Experimental results

Measurements on K2S2O6 (at 589 nm, trigonal, in the basal plane) yield a refractive index of 1.455.
Measurements on ZnS (at 589.3 nm, cubic, 298 K) yield a refractive index of 2.3683.
Measurements on CaMnFe(PO4)2(OH)(H2O)4 (Pbca, at 589 nm, manganosegelerite, middle principal value) yield a refractive index of 1.668.
By experiment, one obtains for Si (at 2600 nm) a refractive index of 3.443.
Measurements on U(UO2)3(PO4)2(OH)6(H2O)2 (Fddd, at 589 nm, metavanmeersscheite, approximate, greatest principal value) yield a refractive index of 1.69.
Measurements on CaHPO4(H2O)2 (C2/c, at 589 nm, brushite, least principal value) yield a refractive index of 1.539.
By experiment, one obtains for KHSO4 a refractive index of 1.48.
By experiment, one obtains for Ca2SiO4 (at 589 nm, larnite (β), middle principal value) a refractive index of 1.715.
Measurements on Fe2SiO4 (at 589 nm, fayalite, single value for anisotropic crystal) yield a refractive index of 1.86.
By experiment, one obtains for TiO2 (P42/mnm, at 618 nm, rutile) a refractive index of 2.584.
Measurements on Ba2NaNb5O15 (at 632.8 nm, orthorhombic, least principal value, 298 K) yield a refractive index of 2.2177.
By experiment, one obtains for SrF2 (n_infinity, electronic long-wavelength limit) a refractive index of 1.4316.
By experiment, one obtains for Ba(ClO4)2(H2O)3 (at 589 nm, middle principal value) a refractive index of 1.5323.
By experiment, one obtains for Na2Fe2Al(PO4)3 (P21/c, at 589 nm, wyllieite, natural mineral, least principal value) a refractive index of 1.688.
By experiment, one obtains for InAs (at 451 nm, 300 K) a refractive index of 3.98.
By experiment, one obtains for (NH4)2SO4 (at 589 nm, mascagnite, anisotropic crystal) a refractive index of 1.523.
By experiment, one obtains for CuGaTe2 (at 2480 nm) a refractive index of 2.83.
By experiment, one obtains for Ca(UO2)2V2O8(H2O)4 (at 589 nm, tyuyamunite, least principal value) a refractive index of 1.67.
By experiment, one obtains for BaTiO3 (at 1064.2 nm, point group 4mm, in the basal plane) a refractive index of 2.3379.
Measurements on TiO2 (at 10600 nm, 298 K) yield a refractive index of 1.1.
Measurements on TlCl (Pm-3m, at 650 nm, CsCl type) yield a refractive index of 2.223.
Measurements on Ca2H2Si2O7(H2O) (at 589 nm, suolunite, greatest principal value) yield a refractive index of 1.623.
Measurements on BeSO4(H2O)4 (at 589 nm, tetragonal, in the basal plane, 298 K) yield a refractive index of 1.4713.
By experiment, one obtains for Al2O3 (R-3c, at 589 nm, corundum, in the basal plane) a refractive index of 1.772.
By experiment, one obtains for Au (film, at 10000 nm) a refractive index of 7.41.
Measurements on Cu2(SO4)O (at 589 nm, dolerophanite, least principal value) yield a refractive index of 1.715.
By experiment, one obtains for InSb a refractive index of 3.988.
By experiment, one obtains for LiNbO3 (wavelength and polarisation not clearly stated) a refractive index of 2.2.
By experiment, one obtains for Al2SiO5 (at 589 nm, andalusite, natural, 1.1% of Al replaced by Mn, Fe, Ti, middle principal value) a refractive index of 1.639.
By experiment, one obtains for Zn3AgInS5 (at 532 nm, in the basal plane, 298 K) a refractive index of 2.46.
By experiment, one obtains for PbO (at 671 nm, massicot, greatest principal value) a refractive index of 2.71.
By experiment, one obtains for InPO4 (orthorhombic, greatest principal value) a refractive index of 1.623.